La1.85Ba0.15CuO4 (I4/mmm, K2NiF4 type) was studied experimentally, and its unit cell equals a = 3.78 Å, c = 13.29 Å.
SrCuO2 (synthesised at high pressure and temperature) was studied experimentally, and its unit cell equals a = 3.925 Å.